Experimental results

TiZrInC (MAX 211) | measured | bulk modulus 131 GPa
Ga2O3 (C2/m, β) | measured | bulk modulus 185 GPa